Reported measurements

When SiO2 (tridymite, strongly stacking-disordered tridymite M, untreated, mean over axes, 473 to 573 K) is measured, the linear thermal expansion coefficient is 29 10⁻⁶/K.
Researchers measured CaTiO3 (perovskite, 298 to 773 K) and found that its linear thermal expansion coefficient is 13 10⁻⁶/K.
When Ba (bcc) is measured, the linear thermal expansion coefficient is 21 10⁻⁶/K.
Researchers measured ZrH1.9 (ε) and found that its linear thermal expansion coefficient is 7 10⁻⁶/K.